Experimental results

Pt0.730Ni0.270 (solidus) by measurement -> melting point 1710 °C
Dy2SnSe4 (incongruent) by measurement -> melting point 920 °C
Pb4ThCl12 by measurement -> melting point 422 °C
SiO2 (Fd-3m, high (β) cristobalite) by measurement -> melting point 1728 °C
Re7B3 (incongruent, approximate) by measurement -> melting point 2000 °C
MoO2Cl2 (in a sealed tube) by measurement -> melting point 184 °C
MoF5 by measurement -> melting point 64 °C
Na6Co(SO4)4 (incongruent) by measurement -> melting point 425 °C
Ag2FePbTe4 (orthorhombic, congruent) by measurement -> melting point 627 °C
SnCl2 by measurement -> melting point 247.3 °C
TlAsS2 (lorandite, approximate) by measurement -> melting point 300 °C
Cr by measurement -> melting point 1925 °C